Experimental results

formula	melting point (experimental) [°C]
NaCl	805
ZrCl4 (above 1 atm sublimation point)	437
Au2Pb (Fd-3m, Cu2Mg type, incongruent (peritectic))	434
TaP	1660
CdS (under 1000 kPa argon)	1475
Mg3La (Fm-3m, BiF3 type, congruent)	798
Sr0.7Nd0.3Al0.35Ta0.35Ga0.3O3 (cubic perovskite)	1767
Cu2CoSnS4 (congruent)	918
HI (triple point)	-50.8
Sr3(PO4)2	1767
Ca0.07Zr0.93O1.93 (liquidus maximum of solid solution)	2622
ZrRh (congruent)	1935
Pt0.68Rh0.32 (20 wt% Rh)	1900
YBa2Cu3O7 (incongruent, peritectic decomposition in O2, oxygen-deficient)	1028
CdSb	456
S (α, varies because β-sulfur forms)	112.8
K7U6F31	789
KF	850
Al9Co2 (monoclinic m-Al9Co2, incongruent, peritectic temperature)	974
FeO (wuestite)	1370
PbBi8Se13 (incongruent)	689
Cr23C6	1550
CdSnAs2	595
Pt (Fm-3m, fcc)	1780
Y2O3 (freezing point)	2376
Na2CO3(H2O)10 (approximate)	33
KSr2Br5 (5% Eu-doped)	575
H2 (solid, normal hydrogen, triple point at own vapour pressure)	-259.2
Ag2Se (α, cubic)	897
P2O5	560
Pb4Pt	350
HBr (solid, triple point)	-86.86